Values from experiment

## Na4P2O7
Experimental results
melting point: 972 °C

## SeO3
Experimental results
melting point: 121 °C

## Ni3Al (ordered fcc)
Experimental results
melting point: 1395 °C

## Cr(NO3)3(H2O)7.5
Experimental results
melting point: 100 °C

## Ar (solid)
Experimental results
melting point: -189.2 °C

## BaS2 (incongruent)
Experimental results
melting point: 925 °C

## PbBr2
Experimental results
melting point: 368 °C

## DyBr3
Experimental results
melting point: 881 °C

## LaF3 (hexagonal)
Experimental results
melting point: 1493 °C

## ThS
Experimental results
melting point: 2330 °C

## Na3PO4(H2O2)4.5
Experimental results
melting point: 65 °C

## Hg3Se2Br2 (congruent)
Experimental results
melting point: 560 °C

## BrF5 (solid)
Experimental results
melting point: -61.4 °C

## LiNaSO4
Experimental results
melting point: 615 °C

## Ta3Si (incongruent)
Experimental results
melting point: 2340 °C

## Y2Al3 (incongruent)
Experimental results
melting point: 1085 °C

## Cs5Hg19 (congruent)
Experimental results
melting point: 164 °C

## H3BO3
Experimental results
melting point: 171 °C

## CuI
Experimental results
melting point: 590 °C

## NaHSO4
Experimental results
melting point: 178.3 °C

## Dy2GeSe5 (congruent)
Experimental results
melting point: 1075 °C

## ThCl4
Experimental results
melting point: 760 °C

## VN (Fm-3m, NaCl type)
Experimental results
melting point: 2320 °C

## LiVO3 (congruent, approximate)
Experimental results
melting point: 618 °C

## CrO2F2 (at 1.18e5 Pa)
Experimental results
melting point: 31.6 °C

## CaSO4 (Cmcm, anhydrite, approximate)
Experimental results
melting point: 1450 °C

## Cu2PbSiS4 (incongruent)
Experimental results
melting point: 689 °C

## Be (Im-3m, β bcc)
Experimental results
melting point: 1290 °C

## B
Experimental results
melting point: 2050 °C

## V4C3
Experimental results
melting point: 2500 °C

## TaBr4 (incongruent)
Experimental results
melting point: 392 °C

## CoAs
Experimental results
melting point: 1180 °C